In the laboratory, Cu2O (298 K) shows a heat capacity of 14.69 cal/(mol K).
According to lab measurements, Si (mean between 0 and 100 C, 273 to 373 K) has a heat capacity of 4.71 cal/(mol K).
In the laboratory, Mg2Si (298 K) shows a heat capacity of 16.21 cal/(mol K).
In the laboratory, CdTe (298 K) shows a heat capacity of 11.924 cal/(mol K).
In the laboratory, Ga (300 K) shows a heat capacity of 6.236 cal/(mol K).
According to lab measurements, HgCl2 (298 K) has a heat capacity of 18.3 cal/(mol K).
According to lab measurements, VC0.88 (298.15 K) has a heat capacity of 7.72 cal/(mol K).
According to lab measurements, BeSO4(H2O)2 (298 K) has a heat capacity of 36.63 cal/(mol K).
In the laboratory, Al2SiO5 (kyanite, 298 K) shows a heat capacity of 28 cal/(mol K).
According to lab measurements, Cr2(SO4)3(H2O)18 (298 K) has a heat capacity of 223 cal/(mol K).
According to lab measurements, SrI2(H2O)6 (275 to 333 K) has a heat capacity of 84.9 cal/(mol K).
In the laboratory, MgB4 (293 K) shows a heat capacity of 16.78 cal/(mol K).
According to lab measurements, CuSiO3(H2O) (293 to 323 K) has a heat capacity of 29 cal/(mol K).
According to lab measurements, LaCl3 (298.15 K) has a heat capacity of 23.43 cal/(mol K).
According to lab measurements, Co(NH3)5Cl3 ([Co(NH3)5Cl]Cl2) has a heat capacity of 57.2 cal/(mol K).
In the laboratory, BaCrO4 (298 K) shows a heat capacity of 28.73 cal/(mol K).
According to lab measurements, Zr (298.15 K) has a heat capacity of 6.186 cal/(mol K).
In the laboratory, ZnSO4(H2O) (298 K) shows a heat capacity of 35 cal/(mol K).
According to lab measurements, Be2SiO4 (phenacite, 298 K) has a heat capacity of 22.84 cal/(mol K).
According to lab measurements, Ca3Ti2O7 (298 K) has a heat capacity of 57.2 cal/(mol K).
According to lab measurements, Mn5Si3 (298 K) has a heat capacity of 46.715 cal/(mol K).
According to lab measurements, Mg2SiO4 has a heat capacity of 28.24 cal/(mol K).
In the laboratory, HfB2 (293 K) shows a heat capacity of 11.89 cal/(mol K).
According to lab measurements, CdSiO3 (298 K) has a heat capacity of 21.17 cal/(mol K).